As measured, Sb2O4 (α, Sb(III) site, relative to 121Sb in SnO2, for Sb, 80 K) is found to have an isomer shift of -14 mm/s.
As measured, Sn0.33NbS2 (relative to BaSnO3, for Sn, 78 K) is found to have an isomer shift of 3.7 mm/s.
As measured, Eu0.9MoO4 (scheelite type, Eu(II) site, relative to EuF3, for Eu) is found to have an isomer shift of -12 mm/s.
As measured, Fe3O4 (magnetite, A-site, relative to stainless steel, for Fe, 300 K) is found to have an isomer shift of 0.4 mm/s.
As measured, GdFe3 (R-3m, PuNi3 type, b site, relative to sodium nitroprusside, for Fe, 4.2 K) is found to have an isomer shift of 0.31 mm/s.
FeS2 (Pa-3, pyrite, relative to metallic Fe, for Fe, 298 K) was studied experimentally, and its isomer shift equals 0.31 mm/s.
Mg0.9Fe0.1Al3BSiO9 (grandidierite, relative to Fe; fivefold Fe2+, for Fe, 298 K) was studied experimentally, and its isomer shift equals 1.1 mm/s.
(NH4)2SnCl2Br2(H2O) (relative to BaSnO3 source at room temperature, for Sn, 80 K) was studied experimentally, and its isomer shift equals 3.7 mm/s.
As measured, Fe9O3(Si6O17)(OH)5 (P21/c, deerite, vs alpha-Fe; Fe2+-Fe3+ electron exchange doublet with splitting 1.86; natural sample, minor Mg, Al, for Fe, 295 K) is found to have an isomer shift of 0.92 mm/s.
Fe2.875Cr0.125Al0.5Si0.5 (relative to alpha-Fe; Fe with 3 Fe nearest neighbours, for Fe, 298 K) was studied experimentally, and its isomer shift equals 0.18 mm/s.
IrO2 (193Ir 73 keV line, against 193Os/Os source, for Ir, 4.2 K) was studied experimentally, and its isomer shift equals -1.5 mm/s.
GdCu (relative to La0.95Sm0.05Al2 source, for Gd, 4.2 K) was studied experimentally, and its isomer shift equals -0.38 mm/s.